Values from experiment

## AgCl (at 486 nm, chlorargyrite)
Experimental results
refractive index: 2.096